BaTiO3 (perovskite) | experimental | melting point 1618 °C
SbF5 | experimental | melting point 7 °C
K3TaF8 | experimental | melting point 776 °C
CrB2 | experimental | melting point 2100 °C